- AlN (substrate, typical value): static permittivity (lab-measured) 8.8
- MgAl2O4 (Fd-3m, ceramic, spinel, microwave frequency, transparent, spark plasma sintered at 1325 C): static permittivity (lab-measured) 8.4
- Gd2O3 (film, epitaxial film on GaAs(001)): static permittivity (lab-measured) 10
- Al2O3 (ceramic, nominally 99.5% pure, at 1 MHz, 298 K): static permittivity (lab-measured) 10
- (Bi0.5Na0.5TiO3)0.9(Bi0.5K0.5TiO3)0.05(BaTiO3)0.05 (at 1 kHz): static permittivity (lab-measured) 700
- LiH (table mostly at 300 K): static permittivity (lab-measured) 13
- K2Mo2O7 (ceramic, microwave, cold sintered, 94.1% dense): static permittivity (lab-measured) 9.8
- Al2O3 (ceramic, at 1 MHz, 99% alumina, density 3.89 g/cm3, 298 K): static permittivity (lab-measured) 9.9
- SiO2 (amorphous, fused silica): static permittivity (lab-measured) 3.9
- MgZn2(VO4)2 (ceramic, microwave frequency): static permittivity (lab-measured) 8.1
- K0.465Na0.465Li0.07Nb0.93Bi0.07O3 (ceramic, hot-pressed): static permittivity (lab-measured) 1000
- SiO2 (amorphous, film, LPCVD from TEOS + O2 at 700 C, contains OH): static permittivity (lab-measured) 4